- Ge0.075Te0.925 (amorphous, film, relative to 125Sb in Cu source, as-sputtered, for Te): isomer shift (measured) 0.38 mm/s
- Cs2SO4 (relative to BaAl4, converted from 133Ba/CaF2 reference via CsCl, for Cs, 4.2 K): isomer shift (measured) -0.31 mm/s
- Be3Al2Si6O18 (P6/mcc, powder, beryl (emerald), against alpha-Fe; dilute Fe2+ impurity at Be site, natural Bahia emerald, for Fe, 298 K): isomer shift (measured) 0.96 mm/s